Values from experiment

LiMnO2 (orthorhombic) | lab-measured | unit cell a = 2.81 Å, b = 5.76 Å, c = 4.57 Å
Cu2S (chalcocite, orthorhombic) | lab-measured | unit cell a = 11.881 Å, b = 27.323 Å, c = 13.491 Å
KTiOAsO4 | lab-measured | unit cell c = 10.746 Å
Ge (δ, cubic, metastable, decompressed from high pressure) | lab-measured | unit cell a = 6.92 Å
BI3 (P63/m, BCl3 type) | lab-measured | unit cell c = 7.46 Å
Cu3Fe2SnS6 | lab-measured | unit cell a = 3.85 Å, c = 12.6 Å
Na2SnF6 (P42/mnm, trirutile) | lab-measured | unit cell a = 5.053 Å, c = 10.122 Å
Na2Ca2Ta3O10 (I4/mmm, Ruddlesden-Popper n = 3) | lab-measured | unit cell a = 3.887 Å, c = 28.655 Å
ZrAl3 (I4/mmm, D0_23 type) | lab-measured | unit cell a = 4.013 Å, c = 17.32 Å
ZrF2 (orthorhombic) | lab-measured | unit cell a = 4.09 Å, b = 4.91 Å, c = 6.56 Å
SmScO3 (orthorhombic, Pbnm setting) | lab-measured | unit cell a = 5.534 Å, b = 5.762 Å, c = 7.967 Å
Ca2UO5 (monoclinic) | lab-measured | unit cell a = 7.914 Å, b = 5.441 Å, c = 11.448 Å